Measured properties

When TiF4 (amorphous, 298 K) is measured, the heat capacity is 114.27 J/(mol K).

When Sn (historical 1819 measurement) is measured, the heat capacity is 25.5 J/(mol K).